Measured properties

| compound | refractive index, experimental |
|---|---|
| KBrO3 (at 589 nm, in the basal plane) | 1.68 |
| Mg2SiO4 (at 589 nm, forsterite, synthetic, least principal value) | 1.635 |
| FeCr2O4 (at 589 nm) | 2.12 |
| NH3OHAl(SO4)2(H2O)12 (at 589 nm, alum) | 1.4642 |
| SiO2 (at 589 nm, low-temperature tridymite, middle principal value) | 1.469 |
| PbCl2 (at 589 nm) | 2.22 |
| CaAl2Si2O8 (at 589 nm, anorthite, only one index listed) | 1.5832 |
| VO2 (at 1550 nm, metallic phase, above transition) | 2.03 |
| LiBr (Fm-3m, at 589 nm, NaCl type, 291 K) | 1.784 |
| SiO2 (amorphous, at 10600 nm, 298 K) | 2.2 |
| KB5O8(H2O)4 (at 765 nm, middle principal value) | 1.4292 |
| KH2PO4 | 1.49 |